{"formula": "TiB2 (ceramic)", "source": "measured", "longitudinal speed of sound [m/s]": 10850}